Laboratory data

- Na1.5Co2O4 (ceramic, in-plane of partly textured ceramic, 95.5% dense, 298 K): Seebeck coefficient (lab-measured) 121 μV/K
- Ce (300 K): Seebeck coefficient (lab-measured) 6.2 μV/K